For cobalt antimony sulfide (CoSbS), $E_g$ = 0.69 eV. Erbium(III) sulfide (Er2S3) ($E_g$ = 2.58 eV) is a semiconductor. Li2SrSnS4 has a forbidden gap of around 3.1 eV. The forbidden gap in sulphur amounts to 2.6 eV.